Measured properties

TiVNbMoTaW | measured | unit cell a = 3.209 Å
BaZrSi3O9(H2O)3 (komkovite) | measured | unit cell a = 10.526 Å, c = 15.736 Å
SmCaAl3O7 (P-421m, powder, gehlenite type) | measured | unit cell a = 7.74 Å, c = 5.09 Å
AlSb (F-43m, zincblende (B3)) | measured | unit cell a = 6.12 Å
Co2Si (C37 (Co2Si type), Pbnm setting) | measured | unit cell a = 7.104 Å, b = 4.919 Å, c = 3.725 Å
Al6(PO4)2(PO3OH)2(OH)8(H2O)4 (planerite, triclinic) | measured | unit cell a = 7.505 Å, b = 9.723 Å, c = 7.814 Å
Tb13Zn58 (P63mc, powder, Gd13Zn58 type) | measured | unit cell a = 14.31 Å, c = 14.07 Å
TlLa5S8 (I-43d, Th3P4 type) | measured | unit cell a = 8.8 Å
Dy2Tc2O7 (Fd-3m, pyrochlore) | measured | unit cell a = 10.246 Å
SiS2 | measured | unit cell c = 5.53 Å
Na7.6(NO3)1.6(H2O)2Al6Si6O24 (P63, cancrinite type) | measured | unit cell a = 12.668 Å, c = 5.166 Å
Li0.16PbTiS3 (lithium-intercalated PbTiS3, monoclinic) | measured | unit cell a = 5.81 Å, b = 5.74 Å, c = 23.8 Å
Na2TiOSi4O10 (I4/m, narsarsukite) | measured | unit cell a = 10.727 Å, c = 7.948 Å
Xe (Fm-3m, fcc, 75 K) | measured | unit cell a = 6.202 Å
Ag2TiAl (Pm-3m, CsCl type) | measured | unit cell a = 3.206 Å
CdSe (P63mc, hexagonal) | measured | unit cell a = 4.297 Å, c = 7.006 Å